Experimental results

| compound | saturation magnetisation [T], measured |
|---|---|
| Fe3O4 (spinel, 298 K) | 0.592 |